{"formula": "Ti (polycrystal, β, lower-energy term of two, for V, 1173 to 1818 K)", "source": "measured", "diffusion prefactor D0 [cm²/s]": 0.00031}
{"formula": "Ti (β, Fe-55 tracer, for Fe)", "source": "measured", "diffusion prefactor D0 [cm²/s]": 0.0085}
{"formula": "Pb (for Au, 367 to 598 K)", "source": "measured", "diffusion prefactor D0 [cm²/s]": 0.0041}
{"formula": "W (0.13 at.% Fe, for Fe, 2200 to 2800 K)", "source": "measured", "diffusion prefactor D0 [cm²/s]": 11.5}
{"formula": "Al (for Mn, 730 to 933 K)", "source": "measured", "diffusion prefactor D0 [cm²/s]": 104}
{"formula": "Fe (Im-3m, bcc, for Fe)", "source": "measured", "diffusion prefactor D0 [cm²/s]": 1.39}
{"formula": "Cu (for P, 847 to 1319 K)", "source": "measured", "diffusion prefactor D0 [cm²/s]": 0.0031}
{"formula": "Fe (Im-3m, α, bcc, interstitial, for N)", "source": "measured", "diffusion prefactor D0 [cm²/s]": 0.005}
{"formula": "Fe (α, approximate value, for C)", "source": "measured", "diffusion prefactor D0 [cm²/s]": 0.02}
{"formula": "Fe0.921O (polycrystal, for Fe, 973 to 1273 K)", "source": "measured", "diffusion prefactor D0 [cm²/s]": 0.014}
{"formula": "Co (99.9+% purity, for Co)", "source": "measured", "diffusion prefactor D0 [cm²/s]": 0.83}
{"formula": "GaAs (for S, 1023 to 1173 K)", "source": "measured", "diffusion prefactor D0 [cm²/s]": 0.11}
{"formula": "Ag2S (α, for Cu)", "source": "measured", "diffusion prefactor D0 [cm²/s]": 0.00012}
{"formula": "Cd (for Cd)", "source": "measured", "diffusion prefactor D0 [cm²/s]": 0.05}
{"formula": "Al0.9503Zn0.0211Mg0.0286 (polycrystal, for Zn, 688 to 848 K)", "source": "measured", "diffusion prefactor D0 [cm²/s]": 0.17}
{"formula": "Si (interstitial diffusion, intrinsic Si, for Ni, 1073 to 1573 K)", "source": "measured", "diffusion prefactor D0 [cm²/s]": 0.002}
{"formula": "Fe (Im-3m, α (bcc), for W)", "source": "measured", "diffusion prefactor D0 [cm²/s]": 380}
{"formula": "Si (diamond, self-diffusion, for Si)", "source": "measured", "diffusion prefactor D0 [cm²/s]": 1460}
{"formula": "Nb (bcc, dilute limit, for T)", "source": "measured", "diffusion prefactor D0 [cm²/s]": 0.00046}
{"formula": "Nb (low-temperature branch, for H)", "source": "measured", "diffusion prefactor D0 [cm²/s]": 9e-05}
{"formula": "Th (Im-3m, β (bcc), for O)", "source": "measured", "diffusion prefactor D0 [cm²/s]": 0.0013}
{"formula": "Si3N4 (β, for N, 1573 to 1673 K)", "source": "measured", "diffusion prefactor D0 [cm²/s]": 6000000}
{"formula": "ZrO2 (monoclinic, self-diffusion, pO2 0.4 atm, for O, 1073 to 1273 K)", "source": "measured", "diffusion prefactor D0 [cm²/s]": 0.00973}
{"formula": "Ti (Im-3m, β, below about 1200 C, for Ti)", "source": "measured", "diffusion prefactor D0 [cm²/s]": 0.0002}
{"formula": "Ge (for Si, 823 to 1173 K)", "source": "measured", "diffusion prefactor D0 [cm²/s]": 42}
{"formula": "Fe (Fm-3m, γ, for Ni)", "source": "measured", "diffusion prefactor D0 [cm²/s]": 0.34}
{"formula": "Ca (for Ca, 773 to 1073 K)", "source": "measured", "diffusion prefactor D0 [cm²/s]": 8.3}
{"formula": "Si (intrinsic, inert ambient, for Sb)", "source": "measured", "diffusion prefactor D0 [cm²/s]": 0.214}
{"formula": "Fe (bcc, for N)", "source": "measured", "diffusion prefactor D0 [cm²/s]": 0.0049}
{"formula": "SiO2 (amorphous, water diffusion traced by deuterium, annealed in heavy water vapour at 355 mbar, for D2O)", "source": "measured", "diffusion prefactor D0 [cm²/s]": 2.3e-06}
{"formula": "Hf (α (hcp), self-diffusion, first of two listed values, pairs with 3.84 eV, for Hf)", "source": "measured", "diffusion prefactor D0 [cm²/s]": 0.86}
{"formula": "Fe (Fm-3m, γ, for Ti, 1348 to 1498 K)", "source": "measured", "diffusion prefactor D0 [cm²/s]": 0.15}